## Nb3Sn (explosively synthesised at higher shock pressures, disordered, traces of unreacted elements)
Experimental results
superconducting temperature: 16.3 K

## W (Im-3m, bcc)
Experimental results
superconducting temperature: 0.014 K

## B2Ir3Th (P6/mmm, hP6 (CaCu5 type))
Experimental results
superconducting temperature: 2.09 K

## Nb3Al (maximum reported value)
Experimental results
superconducting temperature: 17.5 K

## SnMo6S8 (R-3, Chevrel phase)
Experimental results
superconducting temperature: 11.8 K

## K2Mo15Se19
Experimental results
superconducting temperature: 2.45 K

## In
Experimental results
superconducting temperature: 3.35 K

## RhTh (orthorhombic)
Experimental results
superconducting temperature: 0.36 K